Ba8Cd7.6Ge38.4 (type-I clathrate, diffraction) was studied experimentally, and its Debye temperature equals 251 K.

Au (zero-temperature limit, elastic) was studied experimentally, and its Debye temperature equals 162 K.

Se (P3121, trigonal, low-temperature limit, calorimetric) was studied experimentally, and its Debye temperature equals 160 K.

KBr (calorimetric) was studied experimentally, and its Debye temperature equals 179 K.

Mn2SiO4 (derived from measured elastic moduli at T, elastic, 300 K) was studied experimentally, and its Debye temperature equals 535 K.

Mg2Si0.6Sn0.4 (polycrystal, Sb-doped; from T3 term counting one oscillator per formula unit, calorimetric) was studied experimentally, and its Debye temperature equals 268 K.

Na (Im-3m, bcc) was studied experimentally, and its Debye temperature equals 158 K.

As measured, Y (Debye fit near T/theta = 0.3, calorimetric) is found to have a Debye temperature of 230 K.

As measured, Hf (low-temperature limit, approximate) is found to have a Debye temperature of 252 K.

Dy (polycrystal, elastic) was studied experimentally, and its Debye temperature equals 180 K.

As measured, Cd (P63/mmc, hcp, from specific heat between θ/2 and θ, calorimetric) is found to have a Debye temperature of 175 K.

As measured, GaSb (listed as high-temperature value) is found to have a Debye temperature of 266 K.

As measured, La2S3 (β (tetragonal), from lattice specific heat at 70 K, calorimetric, 70 K) is found to have a Debye temperature of 320 K.

Ge (Fd-3m, diamond, calorimetric, 200 K) was studied experimentally, and its Debye temperature equals 370 K.

CuCl was studied experimentally, and its Debye temperature equals 207 K.

As measured, Sc (hexagonal, low-temperature value) is found to have a Debye temperature of 359 K.

As measured, Al (computed from measured sound speeds, elastic) is found to have a Debye temperature of 395 K.

Ba8Zn7.74Ge36.74Sn1.52 (type-I clathrate, resistivity) was studied experimentally, and its Debye temperature equals 200 K.

ZnS (limit T to 0 K, calorimetric) was studied experimentally, and its Debye temperature equals 315 K.

Ba8Ga15.10Si30.90 (powder, type-I clathrate, diffraction) was studied experimentally, and its Debye temperature equals 353 K.

MgSiO3 (enstatite, from room-temperature mean sound velocity, elastic) was studied experimentally, and its Debye temperature equals 731 K.

Ar (solid, from low-temperature heat capacity, calorimetric) was studied experimentally, and its Debye temperature equals 93 K.

Br2 (solid, calorimetric) was studied experimentally, and its Debye temperature equals 111 K.

RbBr (low-temperature limit, near 0 K, calorimetric) was studied experimentally, and its Debye temperature equals 131 K.